Measured properties

composition	hyperfine field (measured) [kOe]
EuSn (for Eu, 4.2 K)	215
FeOOH (powder, goethite, natural, in sedimentary rock, possibly Al/Ti substituted, for Fe, 78 K)	492
Mn2CoSn (polycrystal, B2, second peak of distribution, disordered alloy, for Sn, 50 K)	180
Fe76B24 (amorphous, mean of distribution, for Fe, 298 K)	241.2
Zr0.4U0.6Fe2 (for Fe, 85 K)	85
Fe2O3 (octahedral oxygen coordination, for Fe)	550
Y3Fe4.57Cr0.43O12 (garnet, octahedral a-site, zero external field, for Cr, 4.2 K)	327.4
Ho0.40Lu0.60 (low temperature, in 37.2 kOe applied field, for Lu)	128
Y(Mn0.4Fe0.6)12 (I4/mmm, 8j site, for Fe, 78 K)	49
Na2MnFeF7 (Fe site 1, for Fe, 83 K)	312
FeBr2 (for Fe)	30
Fe5C2 (χ, site with intermediate field, for Fe, 298 K)	185